Values from experiment

- Fe0.83Ga0.17 (bcc, along [100]): saturation magnetostriction (measured) 207 10⁻⁶
- Fe3O4 (spinel, along [111]): saturation magnetostriction (measured) 81 10⁻⁶
- Fe0.923Si0.077 (non-oriented sheet): saturation magnetostriction (measured) 7.8 10⁻⁶
- Fe2.69Ti0.31O4 (titanomagnetite, along [100], 290 K): saturation magnetostriction (measured) 67 10⁻⁶
- Sm3Fe5O12 (Ia-3d, garnet, along [100], 298 K): saturation magnetostriction (measured) 21 10⁻⁶
- Ni3Fe (Pm-3m, ordered Cu3Au type, atomically ordered, along [100], 298 K): saturation magnetostriction (measured) 13 10⁻⁶
- MnFe2O4 (polycrystal): saturation magnetostriction (measured) -7 10⁻⁶
- Fe0.837Al0.163 (along [111], 77 K): saturation magnetostriction (measured) -8 10⁻⁶
- Tm3Fe5O12 (Ia-3d, garnet, along [111], 298 K): saturation magnetostriction (measured) -5.2 10⁻⁶
- Mn0.98Fe1.86O4 (along [111], 300 K): saturation magnetostriction (measured) -1 10⁻⁶
- Ni0.8015Fe0.1678W0.0307 (along [100]): saturation magnetostriction (measured) 3.13 10⁻⁶
- Co0.7Fe0.3 (bulk, homogeneous arc-melted, annealed at 800 C): saturation magnetostriction (measured) 150 10⁻⁶
- Ni45Fe55 (film): saturation magnetostriction (measured) 20 10⁻⁶
- Fe2O3 (P4132, γ (maghemite), 298 K): saturation magnetostriction (measured) -5 10⁻⁶
- Fe (relative to demagnetized state, along [100]): saturation magnetostriction (measured) 15.3 10⁻⁶
- Ni3Fe (disordered fcc, atomically disordered, along [100], 298 K): saturation magnetostriction (measured) 17 10⁻⁶
- Tb3Fe5O12 (Ia-3d, garnet, along [111], 196 K): saturation magnetostriction (measured) 65 10⁻⁶
- Gd3Fe5O12 (Ia-3d, garnet, along [100], 196 K): saturation magnetostriction (measured) 1.7 10⁻⁶
- Ni80.7Co0.6Cu18.7 (polycrystal, 90 K): saturation magnetostriction (measured) -21.5 10⁻⁶
- Ni0.78Fe0.22 (approximate composition, typical value, along [100]): saturation magnetostriction (measured) 12 10⁻⁶
- Y3Fe5O12 (garnet, along [111], 298 K): saturation magnetostriction (measured) -1.6 10⁻⁶
- Co0.05Mn0.95Fe2O4 (along [100], 100 K): saturation magnetostriction (measured) -51 10⁻⁶
- Fe80B20 (amorphous, as-quenched ribbon): saturation magnetostriction (measured) 30 10⁻⁶
- Fe (Im-3m, polycrystal, bcc): saturation magnetostriction (measured) -5 10⁻⁶